{"formula": "CaO (Fm-3m, lime, elastic)", "source": "lab-measured", "Debye temperature [K]": 654}
{"formula": "Sb2S3 (80 K)", "source": "lab-measured", "Debye temperature [K]": 310}
{"formula": "Zr", "source": "lab-measured", "Debye temperature [K]": 250}
{"formula": "Fe (295 K)", "source": "lab-measured", "Debye temperature [K]": 400}
{"formula": "PbTe (elastic, 300 K)", "source": "lab-measured", "Debye temperature [K]": 164}
{"formula": "InSb (near 0 K, from T^3 law, calorimetric)", "source": "lab-measured", "Debye temperature [K]": 200}
{"formula": "Ca (measured at about half the Debye temperature)", "source": "lab-measured", "Debye temperature [K]": 230}
{"formula": "Zn (hexagonal, calculated from elastic constants, elastic)", "source": "lab-measured", "Debye temperature [K]": 332.5}
{"formula": "(NbSe4)3I (calorimetric)", "source": "lab-measured", "Debye temperature [K]": 116}
{"formula": "Au (from about half the Debye temperature up to it, calorimetric)", "source": "lab-measured", "Debye temperature [K]": 185}
{"formula": "Pb0.71Sn0.29Te (Fm-3m, 5e+19 carriers per cm³, NaCl type, elastic)", "source": "lab-measured", "Debye temperature [K]": 164.7}
{"formula": "TiC (per gram-atom basis, average or preferred value, calorimetric)", "source": "lab-measured", "Debye temperature [K]": 845}